Values from experiment

[measured] P4O3S6 (monoclinic): monoclinic angle β = 104 °
[measured] La3Re2O10: monoclinic angle β = 115 °
[measured] MgCO3(H2O)3 (nesquehonite): monoclinic angle β = 91 °
[measured] ErCl3 (AlCl3 type): monoclinic angle β = 111 °
[measured] CaB6O10: monoclinic angle β = 117 °
[measured] BaAl3Si4N9 (monoclinic): monoclinic angle β = 119 °
[measured] CoTh(NO3)6(H2O)8: monoclinic angle β = 97 °
[measured] Na3.88Cs2.12U2(SiS4)2(Si2S7) (monoclinic): monoclinic angle β = 98 °
[measured] Cs2Sn3Se7: monoclinic angle β = 112 °
[measured] Ag4Zr(S2O7)4: monoclinic angle β = 118 °
[measured] Sc2Tb3S7 (monoclinic Y5S7 type): monoclinic angle β = 105 °
[measured] Fe7Si8O22(OH)2 (grunerite, I2/m cell setting): monoclinic angle β = 110 °
[measured] Ca0.8CuO1.93 (powder, monoclinic): monoclinic angle β = 105 °
[measured] NdP5O14 (type I): monoclinic angle β = 90 °
[measured] CaTiSiO5 (sphene): monoclinic angle β = 114 °
[measured] Ca3Mg(SiO4)2 (merwinite): monoclinic angle β = 92 °